{"formula": "Bi4Ti3O12 (ceramic, poled ceramic)", "source": "experimental", "piezoelectric coefficient d15 [pC/N]": 16}
{"formula": "BaTiO3 (tetragonal, 298 K)", "source": "experimental", "piezoelectric coefficient d15 [pC/N]": 250}
{"formula": "LiNbO3 (corundum, 298 K)", "source": "experimental", "piezoelectric coefficient d15 [pC/N]": 68}
{"formula": "Pb0.94Sr0.06Ti0.47Zr0.53O3 (ceramic)", "source": "experimental", "piezoelectric coefficient d15 [pC/N]": 496}